Experiments find that Pb2Bi6S11 (orthorhombic) has a unit cell of a = 13.28 Å, b = 36.77 Å, c = 4.03 Å.
Experiments find that TaSe2 (4Hc) has a unit cell of a = 3.44 Å, c = 25.53 Å.
Experiments find that Zr0.50Cu0.425Fe0.075 (Pm-3m, CsCl type, metastable, splat cooled) has a unit cell of a = 3.24 Å.
Experiment gives Fe (Fm-3m, γ, fcc) a unit cell of a = 3.59 Å.
Experiment gives K2NaScF6 (Fm-3m, cubic Fm3m elpasolite) a unit cell of a = 8.47 Å.
Experiments find that Bi2Sr2CaCu2O8 (tetragonal 2212) has a unit cell of c = 30.6 Å.
Experiment gives Pb2Cu5(UO2)2(SeO3)6(OH)6(H2O)2 (demesmaekerite) a unit cell of b = 10.04 Å.
Experiments find that KMnF3 (Pm-3m, cubic perovskite, 293 K) has a unit cell of a = 4.19 Å.
Experiments find that Mn5Ge3 (hexagonal) has a unit cell of a = 7.18 Å, c = 5.05 Å.
Experiments find that Au3Hg (P63/mmc, ζ, Mg type, phase range 21-26% Hg) has a unit cell of a = 2.91 Å, c = 4.8 Å.
Experiments find that Li5AlO4 (β) has a unit cell of a = 6.42 Å, b = 6.3 Å, c = 4.62 Å.
Experiments find that CuGa0.3In0.7Se2 (chalcopyrite) has a unit cell of a = 5.74 Å, c = 11.45 Å.
Experiment gives In4SnSe4 (cubic) a unit cell of a = 12.69 Å.
Experiments find that CsZnHoTe3 (orthorhombic, 153 K) has a unit cell of a = 4.38 Å, b = 16.72 Å, c = 11.58 Å.
Experiments find that KFeF4 has a unit cell of a = 7.77 Å, b = 7.6 Å, c = 12.27 Å.
Experiments find that InAlZn5O8 (R-3m, (1,5)-type) has a unit cell of a = 3.27 Å, c = 56.8 Å.
Experiment gives Hg3S2Cl2 (γ (kenhsuite), orthorhombic, metastable phase) a unit cell of b = 16.84 Å.
Experiments find that Cu8GeSe6 (α, hexagonal, 290 K) has a unit cell of a = 12.64 Å, c = 11.76 Å.
Experiment gives Ba2YUO6 (ordered perovskite) a unit cell of a = 8.69 Å.
Experiments find that K2Na1.86Ca1.3Mg0.7Si27Al9O72(H2O)6.12 (P63/mmc, erionite (ERI)) has a unit cell of a = 13.27 Å, c = 15.05 Å.
Experiments find that NaTiOPO4 (P2(1)22 setting) has a unit cell of a = 8.76 Å, b = 9.12 Å, c = 10.52 Å.
Experiments find that NaFe3(SO4)2(OH)6 (natrojarosite, synthetic) has a unit cell of c = 16.75 Å.
Experiment gives Eu2(OH)4SO4(H2O)2 (powder) a unit cell of a = 16.64 Å, b = 3.75 Å, c = 6.27 Å.
Experiments find that RbAlAs2O7 (triclinic) has a unit cell of a = 8.23 Å, b = 6.34 Å, c = 6.24 Å.
Experiment gives CaUF6 (P-3c1, LaF3 type) a unit cell of a = 6.93 Å.
Experiments find that NaBSi2O5(OH)2 (searlesite) has a unit cell of a = 7.98 Å.
Experiment gives Cu2S (hexagonal high-temperature form, high-temperature modification) a unit cell of c = 6.68 Å.
Experiments find that Al2Pt (Fm-3m, CaF2 type) has a unit cell of a = 5.92 Å.
Experiments find that Li0.47Ga0.53 (Fd-3m, polycrystal, β, NaTl type) has a unit cell of a = 6.19 Å.
Experiment gives RbHS (Fm-3m, B1, high-temperature form, above 130 C) a unit cell of a = 6.92 Å.
Experiments find that LuB6O9(OH)3 (R3c) has a unit cell of a = 8.35 Å, c = 20.48 Å.
Experiments find that AlOOH (boehmite) has a unit cell of a = 2.87 Å, b = 12.23 Å, c = 3.7 Å.